How wide is the gap in Cs2HgSn3Se8? It's 1.96 eV. For Cr3Ge, the gap is zero.